Laboratory data

By experiment, one obtains for PbMo6S8 (Chevrel) a superconducting temperature of 14.3 K.

By experiment, one obtains for Y3Ba8Cu11O24 (Pmm2, maximum Tc) a superconducting temperature of 91 K.

Measurements on Ti (hexagonal, zero magnetic field) yield a superconducting temperature of 0.39 K.

By experiment, one obtains for GeRh (Pnma, B31 (MnP type)) a superconducting temperature of 0.96 K.

Measurements on SrPdNiGe2 (I4/mmm, polycrystal, ThCr2Si2 type, onset) yield a superconducting temperature of 2.1 K.

Measurements on TlMo6Se8 (Chevrel, PbMo6S8 type) yield a superconducting temperature of 12.2 K.

By experiment, one obtains for Tl2Ba2CaCu2O8 (2212, as synthesized under oxygen pressure, approximate) a superconducting temperature of 97 K.

By experiment, one obtains for Nb3Sn0.96Al0.04 (Pm-3n, Cr3Si type) a superconducting temperature of 18 K.

Measurements on Ba2Ca3Cu4O9 yield a superconducting temperature of 105 K.

By experiment, one obtains for Nb3Si (Pm-3n, film, A15, metastable, sputtered, probably off-stoichiometric) a superconducting temperature of 17.6 K.

By experiment, one obtains for YBa2Cu3O6.6 (plateau value) a superconducting temperature of 60 K.

By experiment, one obtains for LiMo6S8 (R-3, Chevrel) a superconducting temperature of 4 K.